Band gap
- TlGaSnSe₄: 1.95 eV
- TlMg: 0 eV
- Tl₄SiS₄: 2.2 eV
- AuTl₂: 0 eV